## Ag (purest, 293 K)
Measured results
heat capacity: 25 J/(mol K)

## Tl (298.15 K)
Measured results
heat capacity: 26 J/(mol K)

## Al (listed as c_v, 293 K)
Measured results
heat capacity: 24 J/(mol K)

## MgTiO3 (R-3, geikielite, 298.15 K)
Measured results
heat capacity: 92 J/(mol K)

## FeAl2O4 (hercynite, 298 K)
Measured results
heat capacity: 123 J/(mol K)

## SrTiO3 (300 K)
Measured results
heat capacity: 99 J/(mol K)

## B4C (R-3m, trigonal, 298 K)
Measured results
heat capacity: 53 J/(mol K)

## Fe (298 K)
Measured results
heat capacity: 26 J/(mol K)

## Zr
Measured results
heat capacity: 25 J/(mol K)

## SiC (cubic, 298.17 K)
Measured results
heat capacity: 27 J/(mol K)

## Cu2Mg (mean over 17-100 C, 290 to 373 K)
Measured results
heat capacity: 73 J/(mol K)

## SiO2 (α-cristobalite, 298 K)
Measured results
heat capacity: 44 J/(mol K)

## GaP (298.15 K)
Measured results
heat capacity: 44 J/(mol K)

## Mn (mean over 0-100 C, 273 to 373 K)
Measured results
heat capacity: 27 J/(mol K)

## Si3N4 (amorphous)
Measured results
heat capacity: 98 J/(mol K)

## Li2O2 (298 K)
Measured results
heat capacity: 71 J/(mol K)